Measured properties

composition & method & unit cell \\
\hline
BiNH4HP3O10 & experiment & a = 7.02 Å, b = 7.7 Å, c = 8.66 Å \\
Sr2Cs3(P4O12)(PO3)3 & experiment & a = 6.92 Å, b = 8.05 Å, c = 21.97 Å \\
Ru (P63/mmc, hcp, 298 K) & experiment & a = 2.71 Å, c = 4.28 Å \\
Pu (powder, β, I2/m setting, 366 K) & experiment & a = 9.23 Å, b = 10.45 Å, c = 7.82 Å \\
Cs4Ge2S8 (monoclinic) & experiment & a = 14.72 Å, b = 7.36 Å, c = 9.82 Å \\
FeMn2O4 (tetragonally distorted spinel) & experiment & a = 8.31 Å, c = 8.85 Å \\
CaCe2(CO3)3F2 (parisite-(Ce), monoclinic) & experiment & a = 12.3 Å, b = 7.11 Å, c = 28.25 Å \\
IrSn1.5S1.5 (skutterudite) & experiment & a = 8.71 Å \\